[experimental] P (black phosphorus, cyclotron mass, field perpendicular to ab plane, 1.3-3.2 meV): electron mass = 0.36 m_e
[experimental] Mg2Sn (Fm-3m, antifluorite): electron mass = 1.2 m_e
[experimental] In2Te3 (300 K): electron mass = 0.7 m_e
[experimental] GaP (F-43m, zincblende, X valley, longitudinal): electron mass = 2 m_e
[experimental] Ge (diamond, density-of-states, 4 K): electron mass = 0.55 m_e
[experimental] GaAs (5.4e+18 carriers per cm³, n-type, heavily doped, at Fermi level): electron mass = 0.086 m_e
[experimental] In2Te3 (α): electron mass = 0.7 m_e
[experimental] AgCl: electron mass = 0.43 m_e
[experimental] Ge (conductivity effective mass): electron mass = 0.1 m_e